composition	linear thermal expansion coefficient (measured) [10⁻⁶/K]
Na (300 K)	72